Values from experiment

Q: What band gap has been measured for GaAs (direct)?
A: 1.5 eV.

Task: give the experimental result for Li3GaN2 (cubic).
Answer: band gap 4.15 eV

Task: give the experimental result for CaF2.
Answer: band gap 12.6 eV

Q: What band gap has been measured for Ce6Si4S17 (triclinic)?
A: 2.56 eV.

Task: give the experimental result for In0.5Al0.5P.
Answer: band gap 2.35 eV

Task: give the experimental result for K3Sb (P63/mmc, α).
Answer: band gap 1.1 eV

Task: give the experimental result for CdS (direct, stoichiometric, approximate).
Answer: band gap 2.4 eV

Q: What band gap has been measured for PdO (approximate, p-type)?
A: 0.8 eV.

Q: What band gap has been measured for CuGaSe2 (film, spray pyrolysis)?
A: 1.5 eV.

Task: give the experimental result for ZnO (film, Al-doped, n+ type, approximate).
Answer: band gap 3.3 eV

Task: give the experimental result for ZnFe2O4 (spinel).
Answer: band gap 1.9 eV

Q: What band gap has been measured for Mg0.33Zn0.67O (film, on c-plane sapphire)?
A: 3.99 eV.

Task: give the experimental result for CsNdNb2O7 (powder).
Answer: band gap 3.64 eV

Q: What band gap has been measured for AlB12 (α, thermal gap from intrinsic conductivity above about 1000 K, electrical conductivity)?
A: 2.2 eV.

Task: give the experimental result for InSb (approximate value).
Answer: band gap 0.17 eV

Task: give the experimental result for GaAs (at low temperature).
Answer: band gap 1.52 eV

Q: What band gap has been measured for ZnS (cubic, direct)?
A: 3.7 eV.

Q: What band gap has been measured for TiO2 (P42/mnm, rutile)?
A: 3.02 eV.

Q: What band gap has been measured for AgBr (indirect, 298 K)?
A: 2.5 eV.

Q: What band gap has been measured for Ba3Sn0.87Bi2.13Se8 (orthorhombic)?
A: 0.67 eV.

Task: give the experimental result for GaN (extrapolated to 0 K, Varshni fit, 0 K).
Answer: band gap 3.47 eV

Q: What band gap has been measured for Zn2In2S5 (R3m, IIIa, direct, E perpendicular to c, reflection, in the basal plane, 77 K)?
A: 2.65 eV.

Task: give the experimental result for SiC (P63mc, 6H, 298 K).
Answer: band gap 2.9 eV

Q: What band gap has been measured for SrSm2S4 (cubic)?
A: 2.32 eV.